Laboratory data

When Ca3Cr2(SiO4)3 (Ia-3d, garnet) is measured, the density is 3.78 g/cm³.

Researchers measured MgTe (hexagonal) and found that its density is 3.86 g/cm³.

Researchers measured SiO2 (powder, cristobalite) and found that its density is 2.355 g/cm³.

Researchers measured Tl (hex) and found that its density is 11.85 g/cm³.

When Li2SiF6 is measured, the density is 2.8 g/cm³.

When K (0 K) is measured, the density is 0.905 g/cm³.

When PuO2F2 (rhombohedral, UO2F2 type, X-ray density) is measured, the density is 6.5 g/cm³.

When FeSi2 (ferdisilicite (tetragonal)) is measured, the density is 4.99 g/cm³.

When NaAl(SO4)2(H2O)12 (alum) is measured, the density is 1.667 g/cm³.

Researchers measured SiC (polycrystal, β, CVD material) and found that its density is 3.21 g/cm³.

Researchers measured Gd2O3 (Ia-3, cubic bixbyite) and found that its density is 7.62 g/cm³.

Researchers measured HfC (293 K) and found that its density is 12.3 g/cm³.

When TlSb4.36As0.64S8 (P21/c, parapierrotite, calculated from cell) is measured, the density is 5.04 g/cm³.

When K2SO4 (Pnma, β, X-ray density) is measured, the density is 2.679 g/cm³.

Researchers measured NaFeS2(H2O)2 (erdite, monoclinic) and found that its density is 2.3 g/cm³.

Researchers measured Bi2Se3 (298 K) and found that its density is 7.51 g/cm³.